CuInSe2 (film, at 10000 nm, polycrystalline film, 300 K) by measurement -> refractive index 2.8
ZrSiO4 (at 589 nm, zircon, natural gem, golden, Indo-China, least principal value) by measurement -> refractive index 1.926
Ca5(PO4)3Cl (P63/m, at 589 nm, chlorapatite, hexagonal, along c) by measurement -> refractive index 1.665
Al2Si2O5(OH)4 (powder, kaolin, mean index) by measurement -> refractive index 1.56
ZnO (at 486.1 nm, zincite, along c) by measurement -> refractive index 2.081
SnO2 (P42/mnm, cassiterite, red light, along c) by measurement -> refractive index 2.0799
IrCl3(NH3)4(H2O) (at 589 nm, along c) by measurement -> refractive index 1.6666
PbO (P4/nmm, litharge, average index, visible) by measurement -> refractive index 2.61
HgS (at 589 nm, cation coordination 4, mean if anisotropic) by measurement -> refractive index 3.37
Ca2(UO2)(CO3)3(H2O)10 (at 589 nm, uranothallite, least principal value) by measurement -> refractive index 1.5
Cu2Pb5(SO4)3(CO3)(OH)6 (at 589 nm, caledonite, greatest principal value) by measurement -> refractive index 1.909
NaBr(H2O)2 (at 589 nm, monoclinic, least principal value) by measurement -> refractive index 1.5128
AlN (P63mc, at 555 nm, wurtzite, 300 K) by measurement -> refractive index 2.1
InSb (at the band-gap energy) by measurement -> refractive index 4
PbTe (at 124 nm) by measurement -> refractive index 0.66
BaMg(CO3)2 (R32, at 589 nm, norsethite, in the basal plane) by measurement -> refractive index 1.694